Measured properties

[measured] NaBr: heat of fusion = 6 kcal/mol
[measured] AgBr: heat of fusion = 2.28 kcal/mol
[measured] Zn: heat of fusion = 1.6 kcal/mol
[measured] ReF7: heat of fusion = 1.8 kcal/mol